formula	bond length (measured) [Å]
BaS4O6(H2O)2 (central S-S bond, for S-S)	2.02
Ba3P2 (I-43d, powder, anti-Ce2S3 type (defect Th3P4), for Ba-P)	3.21
Ti4O7 (intermediate triclinic, average over Ti(2) octahedron, for Ti-O, 140 K)	2
In (face-centred tetragonal, for In-In, 293 K)	3.2511